compound	cohesive energy (measured) [kJ/mol]
Rh (atomisation enthalpy at 298 K, from standard state, 298 K)	556.5
P (heat of atomization)	315
SiC	1185
La (enthalpy of atomization at 25 C, 298 K)	431